MgAl2O4 (Fd-3m, ceramic, spinel, sample density 3.510 g/cm3, 298 K) | experimental | Young's modulus 263.6 GPa
SiC (ceramic, sintered and hot isostatically pressed, 293 K) | experimental | Young's modulus 450 GPa
Ir (298 K) | experimental | Young's modulus 545 GPa
BaTiO3 (approximate value) | experimental | Young's modulus 130 GPa
Ru | experimental | Young's modulus 430 GPa
Pr (298 K) | experimental | Young's modulus 34 GPa
C (film, diamond, polycrystalline HFACVD film on Si, higher of two distinct values, few valid indents, indenter blunting, nanoindentation) | experimental | Young's modulus 1070 GPa
SiC (CVD material) | experimental | Young's modulus 380 GPa
TaC0.98 (polycrystal, 298 K) | experimental | Young's modulus 567 GPa
SiC (ceramic, engineering ceramic, density 3100 kg/m3, 298 K) | experimental | Young's modulus 410 GPa
B4C (ceramic) | experimental | Young's modulus 420 GPa
Fe | experimental | Young's modulus 192.2 GPa
Ca5(PO4)3(OH) (ceramic, hydroxyapatite, sintered, 98% dense) | experimental | Young's modulus 121 GPa
SiC (approximate) | experimental | Young's modulus 450 GPa
SiC (ceramic, indicative value) | experimental | Young's modulus 450 GPa
Ho | experimental | Young's modulus 65.2 GPa
Si (Fd-3m, polycrystal, diamond) | experimental | Young's modulus 163.7 GPa
Cu (polycrystal, oxygen-free, wrought, annealed, 298 K) | experimental | Young's modulus 117 GPa
ZnSe (F-43m, zinc blende) | experimental | Young's modulus 67.3 GPa
W (fibre, tensile) | experimental | Young's modulus 390 GPa
MgGa2O4 (Fd-3m, spinel, derived from measured stiffnesses, along [100], 295 K) | experimental | Young's modulus 178 GPa
SiC (ceramic, 0 to 5% porosity, 294 K) | experimental | Young's modulus 469 GPa
Al2O3 (polycrystal, commercial Nextel 610 fibre) | experimental | Young's modulus 380 GPa
Si3N4 (whisker, along fibre axis) | experimental | Young's modulus 377.56 GPa
SiC (reinforcement particles) | experimental | Young's modulus 450 GPa
Pt (polycrystal, annealed at 700 °C, 293 K) | experimental | Young's modulus 171 GPa
Mn (polycrystal, 298 K) | experimental | Young's modulus 197.7 GPa
Zr0.9Y0.2O2.1 (ceramic, hot-pressed, 10 mol% yttria-stabilised zirconia) | experimental | Young's modulus 219 GPa
SiC (ceramic, α, sintered, 1273 K) | experimental | Young's modulus 378 GPa
Mg (polycrystal, extruded at 350 C) | experimental | Young's modulus 45.3 GPa
Al (quasi-isotropic, 298 K) | experimental | Young's modulus 70.27 GPa
Be (fiber or wire) | experimental | Young's modulus 303 GPa